Measured properties

SiO2 (amorphous, fused silica) by measurement -> elastic constant C11 77.6 GPa
Cu0.9585Ga0.0415 by measurement -> elastic constant C11 165.1 GPa
Fe3O4 (magnetite, spinel, 298 K) by measurement -> elastic constant C11 275 GPa
InAs (293 K) by measurement -> elastic constant C11 83.29 GPa
Te (P3121, trigonal, adiabatic) by measurement -> elastic constant C11 32.8 GPa
ZnS (P63mc, wurtzite, adiabatic, 298 K) by measurement -> elastic constant C11 123.4 GPa
Zr (hexagonal, 298 K) by measurement -> elastic constant C11 143 GPa
Xe (Fm-3m, fcc, 10 K) by measurement -> elastic constant C11 5.27 GPa